Measured properties

compound, source, activation energy of diffusion [eV]
"Nb (Im-3m, bcc, for N)", lab-measured, 1.5091
"Si (positive vacancy component, for Al)", lab-measured, 4.2
"SiO2 (amorphous, film, PSG source in N2, P below 1e19 cm-3, for P)", lab-measured, 4
"PbTe (1e+17 carriers per cm³, p-type, for Sb)", lab-measured, 1.54